composition	density (measured) [g/cm³]
SiO2 (amorphous, fused silica, approximate theoretical density)	2.2
Fe(OH)3 (bernalite)	3.32
AlF3(H2O)3 (P4/n, rosenbergite, from unit cell)	2.111
Ba9(Fe2S4)8 (P4/mnc)	3.9
U3O8 (orthorhombic, approximate)	8.4
Fe7S8 (pyrrhotite, hexagonal, 293 K)	4.6
As (arsenolamprite, X-ray density)	5.577
NaFe3(PO4)2(OH)4(H2O)2 (P41, avelinoite)	3.08